Values from experiment

As measured, CdS (Hall, 200 to 298 K) is found to have an electron mobility of 240 cm²/(V s).
As measured, ZnO (film, undoped, on MgZnO buffer layer, 298 K) is found to have an electron mobility of 440 cm²/(V s).
As measured, AgCl (photoelectrons, microscopic and drift mobility equal, 298 K) is found to have an electron mobility of 50 cm²/(V s).
As measured, ZnO (film, 1.4e+18 carriers per cm³, n-type, c-axis-oriented epitaxial film on sapphire, in the basal plane, Hall, 80 K) is found to have an electron mobility of 24 cm²/(V s).